In the laboratory, Nb0.946O0.054 (H50, oxygen dissolved in Nb wire) shows a microindentation hardness of 600 kgf/mm². In the laboratory, MgSiO3 (phase in steel inclusions) shows a microindentation hardness of 1000 kgf/mm². In the laboratory, NbC (50 g load, 293 K) shows a microindentation hardness of 2400 kgf/mm². In the laboratory, CrB2 (hexagonal) shows a microindentation hardness of 1700 kgf/mm². According to lab measurements, WC (293 K) has a microindentation hardness of 1900 kgf/mm². According to lab measurements, ZrN (bulk material, not coating) has a microindentation hardness of 1500 kgf/mm². According to lab measurements, W2C (hcp, 50 g load) has a microindentation hardness of 3200 kgf/mm². According to lab measurements, HfN (50 gf load) has a microindentation hardness of 1640 kgf/mm².